Laboratory data

- CdSe (at 4300 nm): refractive index (measured) 2.4
- PbSbO2Cl (at 589 nm, nadorite, least principal value): refractive index (measured) 2.3
- Hg2OCl (at 589 nm, least principal value): refractive index (measured) 2.4
- Al2O3 (at 265 nm, sapphire): refractive index (measured) 1.8